Band gap
- GaSb: 0.7 eV
- USb2: 0 eV